Values from experiment

| formula | elastic constant C12 [GPa], measured |
|---|---|
| TeO2 | 51 |
| ZnO (zincite, 293 K) | 112 |
| Be3Al2Si6O18 (beryl, 298 K) | 129 |
| CaO (298 K) | 59 |
| Ag0.97Sn0.03 | 92 |
| CaMgSi2O6 (diopside) | 77 |
| Cu0.72Zn0.28 (α) | 111 |
| GaSb (F-43m, zincblende, 300 K) | 40 |
| KI (Fm-3m, NaCl type, adiabatic, 298 K) | 4.4 |
| GaP (F-43m, zincblende) | 63 |
| Pb (cubic, 298 K) | 41 |
| MgO (Fm-3m, periclase, adiabatic, 298 K) | 93 |
| KNbO3 (Pm-3m, cubic perovskite) | 80 |
| Sn (I41/amd, β, 77 K) | 58 |
| Al (298 K) | 60 |
| Pb (Fm-3m, fcc, 298 K) | 41 |